Experiment gives Mo (chemical diffusion, for N, 1573 to 2273 K) an activation energy of diffusion of 26 kcal/mol. Experiments find that U (polycrystal, γ, for U, 1076 to 1342 K) has an activation energy of diffusion of 26.7 kcal/mol. Experiments find that Pr (P63/mmc, polycrystal, dhcp, for Ag, 883 to 1043 K) has an activation energy of diffusion of 25.4 kcal/mol. Experiment gives Ca0.16Zr0.84O1.84 (16 mol% CaO, for Zr) an activation energy of diffusion of 109 kcal/mol. Experiments find that Co0.995O (constant composition, for Co) has an activation energy of diffusion of 31.6 kcal/mol. Experiment gives Mg (for Ag, along c, 752 to 913 K) an activation energy of diffusion of 31.8 kcal/mol. Experiments find that Ti (Im-3m, β, for V, 1173 to 1523 K) has an activation energy of diffusion of 32.2 kcal/mol. Experiments find that Ti (polycrystal, β, first of two listed Arrhenius terms, for Ni, 1198 to 1873 K) has an activation energy of diffusion of 29.6 kcal/mol. Experiments find that Cr0.1260Fe0.8740 (polycrystal, α, paramagnetic, for Fe) has an activation energy of diffusion of 58.5 kcal/mol. Experiment gives Ni (0.17-1.2 at% C, for C) an activation energy of diffusion of 40 kcal/mol. Experiment gives Co (for Ni) an activation energy of diffusion of 72.1 kcal/mol. Experiment gives Ni0.594Co0.192Mn0.214 (for Co, 1273 to 1523 K) an activation energy of diffusion of 60.5 kcal/mol. Experiments find that KCl (for Sr) has an activation energy of diffusion of 17.75 kcal/mol. Experiment gives SiO2 (amorphous, glass, for N2) an activation energy of diffusion of 26 kcal/mol. Experiments find that Al0.978Mg0.022 (polycrystal, for Al, 603 to 733 K) has an activation energy of diffusion of 30.6 kcal/mol. Experiment gives Pb (below 0.12 at% Ag, for Ag, 493 to 558 K) an activation energy of diffusion of 15.2 kcal/mol. Experiments find that Pd0.4Ag0.6 (for T) has an activation energy of diffusion of 10.6 kcal/mol. Experiment gives Mo (polycrystal, for Re, 1973 to 2373 K) an activation energy of diffusion of 94.7 kcal/mol. Experiment gives V (for V) an activation energy of diffusion of 73.7 kcal/mol. Experiments find that Co0.494Ni0.506 (polycrystal, contains 0.1-0.2% Mg, for Ni, 1373 to 1623 K) has an activation energy of diffusion of 61.1 kcal/mol. Experiments find that Mg2SiO4 (olivine, Co-Mg interdiffusion, above 1300 C, approximate, for Co, along c) has an activation energy of diffusion of 126 kcal/mol. Experiments find that Ti (polycrystal, β, for Zr, 1193 to 1773 K) has an activation energy of diffusion of 35.4 kcal/mol. Experiments find that UO2 (polycrystal, for Pm, 1393 to 1683 K) has an activation energy of diffusion of 56.8 kcal/mol. Experiments find that Au (for Hg, 873 to 1300 K) has an activation energy of diffusion of 37.38 kcal/mol. Experiments find that La (polycrystal, β, for La, 933 to 1113 K) has an activation energy of diffusion of 45.1 kcal/mol. Experiments find that Ag0.523Zn0.477 (β, for Ag) has an activation energy of diffusion of 17.6 kcal/mol. Experiment gives Se (polycrystal, for Sb, 323 to 423 K) an activation energy of diffusion of 6.6 kcal/mol. Experiments find that Ti0.898Fe0.102 (Im-3m, bcc, 11.7 wt% Fe, for Fe, 1122 to 1469 K) has an activation energy of diffusion of 48.6 kcal/mol. Experiments find that MgO (Fm-3m, periclase, for Mg, 1273 to 2673 K) has an activation energy of diffusion of 63.48 kcal/mol. Experiment gives Fe (Im-3m, α, for Mo, 1023 to 1123 K) an activation energy of diffusion of 49 kcal/mol. Experiments find that Ag (for Co, 973 to 1213 K) has an activation energy of diffusion of 48.75 kcal/mol. Experiment gives Si (for Si, 1498 to 1673 K) an activation energy of diffusion of 109.8 kcal/mol.